formula, source, Curie temperature [K]
Ca2CrReO6, measured, 360